- I (293 K): unit cell (experimental) a = 4.787 Å, b = 7.266 Å, c = 9.793 Å
- Zn2SiO4 (R-3, willemite (phenacite type), 298 K): unit cell (experimental) a = 13.94 Å, c = 9.309 Å
- (NH4)12Cu2Si2Mo18O66(H2O)14: unit cell (experimental) a = 12.19 Å, b = 15.78 Å, c = 10.81 Å
- TiSi2: unit cell (experimental) a = 8.236 Å, b = 4.773 Å, c = 8.523 Å
- Gd5Si2Ge2 (β, monoclinic, P112_1/a setting, unique axis c, gamma = 93.190 deg, 298 K): unit cell (experimental) a = 7.581 Å, b = 14.802 Å, c = 7.78 Å
- Ba(Er0.5Pa0.5)O3 (Fm-3m, (NH4)3FeF6 type ordered perovskite): unit cell (experimental) a = 8.716 Å
- Ge2Bi2Te5 (trigonal): unit cell (experimental) a = 4.286 Å, c = 17.35 Å
- CoSi2 (Fm-3m, CaF2 structure, 298 K): unit cell (experimental) a = 5.356 Å